Laboratory data

- NiCO3 (R-3c, calcite type): unit cell (measured) a = 4.608 Å, c = 14.805 Å
- ZrO2 (Fm-3m, cubic fluorite, in neutral atmosphere, 2683 K): unit cell (measured) a = 5.269 Å
- Ti2ZrHf0.5VNb0.5Al0.5 (Im-3m, polycrystal, bcc, as-cast, arc-melted): unit cell (measured) a = 3.317 Å
- Sn17Zn7P22I8 (clathrate-I): unit cell (measured) a = 10.846 Å
- Li1.06Ni0.5Co0.2Mn0.3O2 (R-3m, powder, synthesised at 920 C): unit cell (measured) a = 2.872 Å, c = 14.243 Å
- BaBiO3 (monoclinic, 298 K): unit cell (measured) a = 6.136 Å, b = 6.181 Å, c = 8.67 Å
- NiAsS (gersdorffite): unit cell (measured) a = 5.69 Å
- PrNiBN (tetragonal): unit cell (measured) a = 3.631 Å, c = 7.613 Å